Values from experiment

Experiment gives Cu2CdSnSe4 (incongruent) a melting point of 795 °C.
Experiments find that BaMnF4 has a melting point of 740 °C.
Experiment gives TiO2 (tetragonal) a melting point of 1850 °C.
Experiments find that GeF2 has a melting point of 110 °C.
Experiment gives AgF (cubic) a melting point of 435 °C.
Experiments find that LiH has a melting point of 686.4 °C.
Experiments find that K2GeF6 has a melting point of 730 °C.
Experiment gives MgFe2O4 (Fd-3m, spinel) a melting point of 1770 °C.
Experiment gives CsCl a melting point of 630 °C.
Experiment gives SrSO4 a melting point of 1607 °C.
Experiment gives LaC2 (ε, cubic) a melting point of 2356 °C.
Experiment gives LiCaAlF6 (P-31c, Cr3+-doped laser crystal) a melting point of 810 °C.
Experiments find that Tl4GeS4 has a melting point of 417 °C.
Experiments find that Nb2C (melts with decomposition) has a melting point of 3080 °C.
Experiment gives WOF4 (monoclinic) a melting point of 110 °C.
Experiments find that Cs0.5Rb0.5 (solid solution, melting-point minimum) has a melting point of 9 °C.